Values from experiment

## SiC (ceramic, α, pressureless sintered, about 99% dense, 298 K)
Measured results
Vickers hardness: 2539 kgf/mm²

## Ir
Measured results
Vickers hardness: 420 kgf/mm²

## Gd10Ni5Mg85 (gray phase in two-phase quenched sample)
Measured results
Vickers hardness: 100 kgf/mm²

## TaC
Measured results
Vickers hardness: 1790 kgf/mm²

## Mg (polycrystal, macrohardness, stir cast, 99.8% purity)
Measured results
Vickers hardness: 44.9 kgf/mm²

## C (graphite, approximate, natural mineral)
Measured results
Vickers hardness: 10 kgf/mm²

## TiSi2 (orthorhombic, microhardness, 50 g load)
Measured results
Vickers hardness: 870 kgf/mm²

## Ta (polycrystal, commercially pure, powder metallurgy product)
Measured results
Vickers hardness: 120 kgf/mm²

## Nb70Ta10Si20 (amorphous, melt-quenched ribbon, 100 g load)
Measured results
Vickers hardness: 805 kgf/mm²

## TiC (HV10)
Measured results
Vickers hardness: 3200 kgf/mm²

## Pt0.861Cu0.139 (5 wt% Cu, as cast)
Measured results
Vickers hardness: 120 kgf/mm²

## ThO2
Measured results
Vickers hardness: 950 kgf/mm²

## Ti (commercial purity)
Measured results
Vickers hardness: 182 kgf/mm²

## Mg0.9882Al0.0118 (polycrystal, approximate, cast and solution heat treated, before deformation, 298 K)
Measured results
Vickers hardness: 40 kgf/mm²

## MgO
Measured results
Vickers hardness: 520 kgf/mm²

## ZrO2 (ceramic, structural zirconia ceramic)
Measured results
Vickers hardness: 1100 kgf/mm²

## Mo (100 g load, mechanically polished)
Measured results
Vickers hardness: 278 kgf/mm²

## Li (bcc)
Measured results
Vickers hardness: 0.4 kgf/mm²

## Rh0.8Cu0.2 (microhardness, HV0.02)
Measured results
Vickers hardness: 484 kgf/mm²

## Mo (100 g load, 99.99% pure)
Measured results
Vickers hardness: 172 kgf/mm²

## AlN (ceramic, approximate)
Measured results
Vickers hardness: 1200 kgf/mm²

## Cu0.82Ag1.18S (mckinstryite)
Measured results
Vickers hardness: 60 kgf/mm²

## MoB2 (P6/mmm, AlB2 type)
Measured results
Vickers hardness: 1380 kgf/mm²

## Pt0.686Pd0.314 (annealed)
Measured results
Vickers hardness: 110 kgf/mm²